NpOs2 has no band gap: it is a metal. The band gap of LaOs4As12 is 0 eV, as it is metallic.